Reported measurements

- FeWO4: magnetic order (lab-measured) antiferromagnetic
- SeCuO3 (perovskite, GdFeO3 type): magnetic order (lab-measured) ferromagnetic
- SmRh4B4 (CeCo4B4 type): magnetic order (lab-measured) antiferromagnetic
- Fe (Im-3m, powder, bcc, acicular recording particles): magnetic order (lab-measured) ferromagnetic